compound, source, Curie-Weiss temperature [K]
"NaRb2MnF6 (I4/mmm, powder)", experimental, -8